Measured properties

compound	standard entropy (measured) [J/(mol K)]
Cu2Se (α cubic)	133
Li2SO4 (monoclinic, 298 K)	114
ZnSO4(H2O) (298 K)	139
Zn (298 K)	41.4
ErCl3 (C2/m, monoclinic, AlCl3 type, 298 K)	175.1
NaClO4 (orthorhombic, 298 K)	143.9
SrO (298 K)	55.5
Mg2V2O7 (triclinic, 298 K)	200.4
Mn2SiO4 (tephroite, 298 K)	155.9
SeCl4 (polycrystal, derived from reaction entropy using gas entropies, 298.15 K)	176
CsCl (298 K)	100
CsCl (alpha, 298.15 K)	101.18